Measured properties

compound & method & density [g/cm³] \\
\hline
Co(IO3)2 (292 K) & experiment & 5 \\
Kr (solid, 116 K) & experiment & 2.84 \\
CuHgSCl (orthorhombic, calculated from X-ray cell, 295 K) & experiment & 6.16 \\
Pb4Bi7Se7S4 (platynite) & experiment & 7.98 \\
RbI (Fm-3m, powder, NaCl type, 300 K) & experiment & 3.557 \\
Ca(PO3)2 (monoclinic, crystalline polyphosphate fibre) & experiment & 2.872 \\
Pu (Fm-3m, δ, fcc, high-temperature phase, true measurement temperature unclear) & experiment & 15.92 \\
Yb (Fm-3m, fcc, 298 K) & experiment & 7.01 \\
Al2O3 (ceramic, hot-pressed) & experiment & 3.92 \\
CaSiO3 (wollastonite, given as specific gravity) & experiment & 2.85 \\
GdN (Fm-3m, NaCl type) & experiment & 9.1 \\
Rh4Si5 (P21/m, Rh4Si5 type) & experiment & 7.32 \\